{"formula": "CuCl", "source": "lab-measured", "melting point [°C]": 431}
{"formula": "Te (hexagonal)", "source": "lab-measured", "melting point [°C]": 452}
{"formula": "Cu2FeGeTe4 (congruent)", "source": "lab-measured", "melting point [°C]": 692}
{"formula": "NH4V(SO4)2(H2O)12", "source": "lab-measured", "melting point [°C]": 49}
{"formula": "ZnGa2O4 (spinel, congruent)", "source": "lab-measured", "melting point [°C]": 1900}
{"formula": "BaBAsO5 (incongruent)", "source": "lab-measured", "melting point [°C]": 1070}
{"formula": "Cr2B", "source": "lab-measured", "melting point [°C]": 1875}
{"formula": "P (cubic)", "source": "lab-measured", "melting point [°C]": 44.1}
{"formula": "Ga2Mg (congruent, approximate)", "source": "lab-measured", "melting point [°C]": 283}
{"formula": "Ca3Si2O7 (P21/c, rankinite)", "source": "lab-measured", "melting point [°C]": 1465}
{"formula": "TeO2 (tetrahedral)", "source": "lab-measured", "melting point [°C]": 732.6}
{"formula": "CrB2", "source": "lab-measured", "melting point [°C]": 2118}